BaTiO3 (tetragonal, multidomain, [111] poled, electric field after high uniaxial stress, along [111]) by measurement -> piezoelectric coefficient d31 -144 pC/N
LiNbO3 by measurement -> piezoelectric coefficient d31 -1 pC/N
Pb0.99Mo0.01Zr0.57Ti0.42O3 (ceramic, sintered in air, poled at 4 MV/m) by measurement -> piezoelectric coefficient d31 -73 pC/N
PbZn0.2933Nb0.5867Ti0.12O3 (tetragonal perovskite, single-domain, 298 K) by measurement -> piezoelectric coefficient d31 -207 pC/N
LiNbO3 by measurement -> piezoelectric coefficient d31 -0.86 pC/N
BaTiO3 (ceramic, poled, derived from measured e and cE) by measurement -> piezoelectric coefficient d31 -79 pC/N
Ba0.92Ca0.08TiO3 (ceramic, poled ceramic, 298 K) by measurement -> piezoelectric coefficient d31 -52 pC/N
CdS (6mm, 298 K) by measurement -> piezoelectric coefficient d31 -5.2 pC/N